| Compound | Forbidden gap (eV) |
|---|---|
| NaF | 11.5 |
| Na6Cd7S10 | 2.62 |